Experimental results

[measured] Fe2O3 (298 K): formation enthalpy = -821 kJ/mol
[measured] AsS (α, realgar, 298.15 K): formation enthalpy = -32 kJ/mol
[measured] PbBr2 (PbCl2 type): formation enthalpy = -279 kJ/mol
[measured] SiI4 (cubic, 298 K): formation enthalpy = -190 kJ/mol
[measured] ZrF4(H2O) (298 K): formation enthalpy = -2220 kJ/mol
[measured] Nd2(SO4)3 (298.15 K): formation enthalpy = -3900 kJ/mol
[measured] Ga(OH)3 (298 K): formation enthalpy = -964 kJ/mol
[measured] CoSi2: formation enthalpy = -103 kJ/mol